Reported measurements

Experiments find that La (sublimation enthalpy at 298 K, 298 K) has a cohesive energy of 431 kJ/mol. Experiment gives K (standard enthalpy of atomization at 298 K, 298 K) a cohesive energy of 89.8 kJ/mol. Experiment gives Ga (sublimation enthalpy at 25 C, 298 K) a cohesive energy of 272 kJ/mol. Experiment gives LiCl (298 K) a cohesive energy of 689.66 kJ/mol. Experiments find that Co (sublimation enthalpy to monatomic gas at 298 K, 298 K) has a cohesive energy of 424.7 kJ/mol. Experiments find that Ag (enthalpy of atomisation at 298.15 K, 298.15 K) has a cohesive energy of 284.6 kJ/mol. Experiments find that Cu (heat of sublimation) has a cohesive energy of 337.4 kJ/mol. Experiment gives Ag (standard enthalpy of atomisation at 298.15 K, 298 K) a cohesive energy of 284.6 kJ/mol. Experiments find that Ba (atomization enthalpy at 298 K, 298 K) has a cohesive energy of 180 kJ/mol. Experiments find that W (enthalpy of atomisation at 298 K, not 0 K, 298 K) has a cohesive energy of 849.8 kJ/mol. Experiment gives Pb (heat of atomization at 298 K, 298 K) a cohesive energy of 197 kJ/mol. Experiments find that Te (enthalpy of atomization) has a cohesive energy of 199 kJ/mol. Experiments find that Ta (standard sublimation enthalpy, 298 K) has a cohesive energy of 782 kJ/mol. Experiment gives Dy (standard enthalpy of atomization, 298 K) a cohesive energy of 290.4 kJ/mol. Experiments find that Tl (standard enthalpy of atomization, 298 K) has a cohesive energy of 182 kJ/mol. Experiment gives Ho (heat of sublimation) a cohesive energy of 299.9 kJ/mol. Experiments find that Zn (sublimation enthalpy to gaseous atoms) has a cohesive energy of 131 kJ/mol. Experiment gives Sc (enthalpy of atomisation at 298 K, 298 K) a cohesive energy of 379.1 kJ/mol. Experiment gives Th (sublimation enthalpy) a cohesive energy of 600 kJ/mol. Experiment gives Ir (atomisation enthalpy at 298 K, from standard state, 298 K) a cohesive energy of 665 kJ/mol. Experiments find that MgH2 (atomisation enthalpy at 298 K, 298.15 K) has a cohesive energy of 658.3 kJ/mol. Experiments find that B (atomisation enthalpy from standard state) has a cohesive energy of 560 kJ/mol. Experiments find that Ag (Fm-3m, fcc, standard enthalpy of atomisation) has a cohesive energy of 286.2 kJ/mol. Experiments find that Tc (standard enthalpy of atomization) has a cohesive energy of 661 kJ/mol. Experiments find that Os (atomisation enthalpy at 298 K, 298 K) has a cohesive energy of 787 kJ/mol. Experiments find that Ca (standard enthalpy of atomisation, 298 K) has a cohesive energy of 178.2 kJ/mol. Experiments find that Pt (standard enthalpy of atomisation) has a cohesive energy of 565.7 kJ/mol. Experiment gives C (heat of atomization) a cohesive energy of 716 kJ/mol. Experiment gives Rb (sublimation enthalpy at 298 K, 298 K) a cohesive energy of 80.9 kJ/mol. Experiment gives Ni (sublimation enthalpy at 25 C, 298 K) a cohesive energy of 430 kJ/mol. Experiment gives Ac (0 K) a cohesive energy of 406 kJ/mol. Experiments find that Be (sublimation enthalpy at 25 C, 298 K) has a cohesive energy of 326 kJ/mol.